Values from experiment

[lab-measured] IrF6 (for Ir, 293 K): effective paramagnetic moment = 2.9 μB
[lab-measured] TmTe (Fm-3m, NaCl structure, for Tm): effective paramagnetic moment = 4.96 μB
[lab-measured] ErNi7B3 (for Er): effective paramagnetic moment = 9.8 μB
[lab-measured] Li4FeSbO6 (C2/m, for Fe): effective paramagnetic moment = 5.93 μB
[lab-measured] YbPt (for Yb): effective paramagnetic moment = 4 μB
[lab-measured] C6Eu (stage-1 graphite intercalation compound, for Eu, in the basal plane): effective paramagnetic moment = 7.6 μB
[lab-measured] CeZnSi (P6/mmm, AlB2 type, for Ce): effective paramagnetic moment = 2.54 μB
[lab-measured] Co0.0763Mg0.9237O (powder, rock-salt, high-surface-area powder outgassed at 800 C, temperature-independent term subtracted, for Co, 77 to 373 K): effective paramagnetic moment = 5.18 μB
[lab-measured] K4Mn(CN)6 (for Mn): effective paramagnetic moment = 2 μB
[lab-measured] Fe (for Fe): effective paramagnetic moment = 3.2 μB
[lab-measured] YbS (for Yb): effective paramagnetic moment = 0.33 μB
[lab-measured] O2BF4 (per O2+ ion, for O): effective paramagnetic moment = 1.7 μB